Laboratory data

Experiments find that (K0.44Na0.52Li0.04)(Nb0.84Ta0.10Sb0.06)O3 (ceramic, 001-textured, F001 91%) has a static permittivity of 1570. Experiments find that NaCl (Fm-3m, NaCl structure, 75 K) has a static permittivity of 5.54. Experiments find that LiNbO3 (constant stress (unclamped), along c) has a static permittivity of 28.3. Experiment gives Zr0.8Sn0.2TiO4 (ceramic, at 4 GHz) a static permittivity of 38. Experiments find that SbSI (approximate, at 1-100 kHz, in the basal plane, 298 K) has a static permittivity of 25. Experiments find that AgCl (at 1 MHz, 293 K) has a static permittivity of 12.3. Experiment gives ZnTe (approximate, 298 K) a static permittivity of 9. Experiment gives TlPbI3 (Cmcm, CaIrO3 type) a static permittivity of 35.